Measured properties

formula & method & bond length [Å] \\
\hline
AmOCl (P4/nmm, PbFCl type, set of four equal M-Cl bonds, for Am-Cl) & experiment & 3.08 \\
KNiF3 (perovskite, for Ni-F) & experiment & 2.01 \\
Na2Pd(CN)4(H2O)3 (ion 1, C3-N3, uncorrected for thermal motion, for C-N) & experiment & 1.129 \\
LiOH (four equal Li-O distances, for Li-O) & experiment & 1.96 \\
Ni2SnZr (Fm-3m, powder, MnCu2Al type (Heusler), for Ni-Sn) & experiment & 2.715 \\
Ga2O3 (C2/m, β (monoclinic), average, tetrahedral Ga site, for Ga-O) & experiment & 1.83 \\
Au6Hg5 (P63/mcm, hexagonal, for Hg-Hg) & experiment & 3.298 \\
Mg28Ge10O48 (Pbam, Ge(2)-O(1), tetrahedral Ge, for Ge-O) & experiment & 1.783 \\